Measured properties

In the laboratory, Ba2FeMoO6 shows a Curie temperature of 334 K.
In the laboratory, Er0.7Dy0.3 (transition to conical ferromagnetic structure) shows a Curie temperature of 38 K.
According to lab measurements, FeCo2Si (Heusler, cF16) has a Curie temperature of 1100 K.
According to lab measurements, La0.7Sr0.25Na0.05Mn0.9Cu0.1O3 (rhombohedral) has a Curie temperature of 320 K.
In the laboratory, Co2ScSn shows a Curie temperature of 238 K.
In the laboratory, Ho (P63/mmc, hcp, ferromagnetic to antiferromagnetic transition) shows a Curie temperature of 20 K.
In the laboratory, Bi0.5Sr0.35Pb0.15Fe0.5Cr0.25Nb0.25O3 (double perovskite, spin-frustrated ferromagnet) shows a Curie temperature of 480 K.
According to lab measurements, YFeAl (P63/mmc, MgZn2 type) has a Curie temperature of 38 K.